Values from experiment

## Ag2S (orthorhombic, 298 K)
Lab-measured results
standard entropy: 144 J/(mol K)

## PtS (tetragonal)
Lab-measured results
standard entropy: 55 J/(mol K)

## CaWO4 (298 K)
Lab-measured results
standard entropy: 126 J/(mol K)

## CaCO3 (R-3c, calcite, 298 K)
Lab-measured results
standard entropy: 92 J/(mol K)